Measurements on Mo2B5 (rhombohedral) yield a microindentation hardness of 2350 kgf/mm².
By experiment, one obtains for HfSi2 (Cmcm, ZrSi2 type, 100 g load) a microindentation hardness of 865 kgf/mm².